Reported measurements

- Ca2SiO4 (larnite, monoclinic): monoclinic angle β (experimental) 94.55 °
- Pb9Sb10S23ClO0.5 (pillaite): monoclinic angle β (experimental) 99.62 °
- Ca16Al8(OH)54(CO3)(H2O)21 (hydrocalumite): monoclinic angle β (experimental) 111 °
- Al4(PO4)3(OH)3 (trolleite, monoclinic): monoclinic angle β (experimental) 99.99 °